{"formula": "AlN (P63mc, wurtzite, at 8.5 GHz, 1153 K)", "source": "lab-measured", "static permittivity": 8.77}
{"formula": "LiTaO3 (along 47° rotated Y)", "source": "lab-measured", "static permittivity": 42.7}
{"formula": "AlN (film, atomic layer deposited)", "source": "lab-measured", "static permittivity": 8.9}
{"formula": "Sr0.6Ca2.4Ti2O7 (ceramic, microwave frequency)", "source": "lab-measured", "static permittivity": 60}
{"formula": "Ge (n-type, 20 ohm cm, at 61 GHz, 300 K)", "source": "lab-measured", "static permittivity": 16.2}
{"formula": "Ba0.9Bi0.1In0.1Ti0.9O3 (ceramic)", "source": "lab-measured", "static permittivity": 1267}
{"formula": "K0.9Ba0.1Ga1.1Ge2.9O8 (ceramic, microwave frequency)", "source": "lab-measured", "static permittivity": 4.7}
{"formula": "Zr0.513Hf0.487TiO4 (ceramic, microwave frequency)", "source": "lab-measured", "static permittivity": 41}
{"formula": "Ba0.29Sr0.71(Zr0.973Ti0.027)O3 (ceramic, microwave frequency)", "source": "lab-measured", "static permittivity": 38}
{"formula": "Al2O3 (amorphous, film, approximate, layer in ZrO2/Al2O3/ZrO2 capacitor stack)", "source": "lab-measured", "static permittivity": 9}
{"formula": "SnO2 (10 kHz to 10 GHz, in the basal plane, 298 K)", "source": "lab-measured", "static permittivity": 14}
{"formula": "Ga0.1Al0.9PO4 (clamped (constant strain), at 30 MHz, derived from rotated cuts, along c)", "source": "lab-measured", "static permittivity": 4.99}
{"formula": "NaNO2 (orthorhombic, clamped, along axis 2)", "source": "lab-measured", "static permittivity": 5.2}
{"formula": "Mg3Eu4Al44O75 (ceramic, magnetoplumbite, microwave frequency, nominal composition, minor unknown phase)", "source": "lab-measured", "static permittivity": 17.3}
{"formula": "MnNb2O6 (columbite, low frequency, along c, 298 K)", "source": "lab-measured", "static permittivity": 30.7}
{"formula": "Bi12GeO20 (clamped, component eps11, 298 K)", "source": "lab-measured", "static permittivity": 38}